Experimental results

By experiment, one obtains for Y3Co11B4 (mean moment per Co atom, 4.2 K) a saturation moment per atom of 0.244 μB.
By experiment, one obtains for CoFe2O4 (extrapolated to 0 K and infinite field, 0 K) a saturation moment per atom of 0.524 μB.